Tb2Mo3Si4 is metallic, so its energy gap is 0 eV. Another example is Bi2Mo2O9, with an energy gap of 3.1 eV.